Laboratory data

As measured, Cu0.795Sn0.205 (polycrystal, δ, for Sn, 713 to 848 K) is found to have an activation energy of diffusion of 49.7 kcal/mol.
As measured, Li (Im-3m, bcc, for Au, 318 to 423 K) is found to have an activation energy of diffusion of 11 kcal/mol.
As measured, Fe0.79Cr0.21 (for Fe, 1273 to 1473 K) is found to have an activation energy of diffusion of 52.2 kcal/mol.
As measured, Ag0.564Mg0.436 (Pm-3m, B2, for Ag, 773 to 973 K) is found to have an activation energy of diffusion of 35.3 kcal/mol.
Ti0.907Cr0.093 (Im-3m, bcc, 10 wt% Cr, for Cr, 1199 to 1450 K) was studied experimentally, and its activation energy of diffusion equals 40.2 kcal/mol.
Pd (for H, 473 to 973 K) was studied experimentally, and its activation energy of diffusion equals 5.6 kcal/mol.
As measured, Co0.49Ni0.51 (polycrystal, paramagnetic region, for Co) is found to have an activation energy of diffusion of 60.2 kcal/mol.
Ti (interdiffusion, from smoothed plot against composition, for Nb, 1273 to 1863 K) was studied experimentally, and its activation energy of diffusion equals 40 kcal/mol.
As measured, W0.75Mo0.25 (for Mo, 2173 to 2773 K) is found to have an activation energy of diffusion of 83 kcal/mol.
Ti (Im-3m, polycrystal, β, higher-energy term of two listed, for Ni, 1198 to 1873 K) was studied experimentally, and its activation energy of diffusion equals 52.5 kcal/mol.
Co (polycrystal, paramagnetic region, for Ni, 1465 to 1570 K) was studied experimentally, and its activation energy of diffusion equals 60.2 kcal/mol.
As measured, Au0.495Cd0.505 (for Au, 713 to 823 K) is found to have an activation energy of diffusion of 27 kcal/mol.
Ni0.567Co0.433 (for Ni, 1436 to 1683 K) was studied experimentally, and its activation energy of diffusion equals 63.8 kcal/mol.
SiO2 (amorphous, glass, for Ar) was studied experimentally, and its activation energy of diffusion equals 32 kcal/mol.
Sn (for In, along [100], 454 to 494 K) was studied experimentally, and its activation energy of diffusion equals 25.8 kcal/mol.
Li (polycrystal, purity listed as 92.5%, for Na, 325 to 449 K) was studied experimentally, and its activation energy of diffusion equals 12.61 kcal/mol.
Au0.495Cd0.505 (115Cd tracer, for Cd, 713 to 823 K) was studied experimentally, and its activation energy of diffusion equals 27.1 kcal/mol.
Cu0.795Zn0.205 (polycrystal, for Zn, 1021 to 1213 K) was studied experimentally, and its activation energy of diffusion equals 42.2 kcal/mol.
Fe0.983V0.017 (for Cr) was studied experimentally, and its activation energy of diffusion equals 57 kcal/mol.
Co (for Co) was studied experimentally, and its activation energy of diffusion equals 67 kcal/mol.
Tl2Se (pseudo-hexagonal, for Se, 423 to 573 K) was studied experimentally, and its activation energy of diffusion equals 13.4 kcal/mol.
Ti (Im-3m, β (bcc), high-temperature range of non-Arrhenius data, single-process fit, for Ni, 1673 to 1923 K) was studied experimentally, and its activation energy of diffusion equals 38.2 kcal/mol.
Bi (self-diffusion, for Bi, along c, 485 to 542 K) was studied experimentally, and its activation energy of diffusion equals 31 kcal/mol.
As measured, PbSiO3 (just below melting point, for Pb) is found to have an activation energy of diffusion of 59.5 kcal/mol.